Er2Co7B3 (P6/mmm, 298 K) was studied experimentally, and its unit cell equals a = 5.022 Å.
ScO(OH) (γ) was studied experimentally, and its unit cell equals a = 4.01 Å, b = 13.01 Å, c = 3.24 Å.
KHg(SCN)3 (monoclinic) was studied experimentally, and its unit cell equals a = 11.081 Å, b = 4.07 Å, c = 10.915 Å.
U0.5Ho0.5Ga2 (P6/mmm, AlB2 type) was studied experimentally, and its unit cell equals a = 4.205 Å, c = 3.985 Å.
As measured, Au2Na (Fd-3m, Cu2Mg type (C15)) is found to have a unit cell of a = 7.81 Å.
KMg3(OH)2Si3AlO10 (phlogopite 1M) was studied experimentally, and its unit cell equals a = 5.31 Å, b = 9.19 Å.
As measured, Al5(SO4)(PO4)(OH)10(H2O)8 (hotsonite) is found to have a unit cell of a = 11.23 Å, b = 11.66 Å, c = 10.55 Å.
BaAl1.6TmSi2.4O1.6N5.4 (hexagonal) was studied experimentally, and its unit cell equals a = 6.1 Å, c = 9.928 Å.
As measured, Na2Ta4O11 (R-3c, natrotantite) is found to have a unit cell of a = 6.209 Å, c = 36.619 Å.
Na3PO4(H2O)12 (P-3c1) was studied experimentally, and its unit cell equals c = 12.66 Å.
As measured, CdAgP3O9 (benitoite type) is found to have a unit cell of a = 6.622 Å, c = 9.921 Å.
BeNi (Pm-3m, B2) was studied experimentally, and its unit cell equals a = 2.625 Å.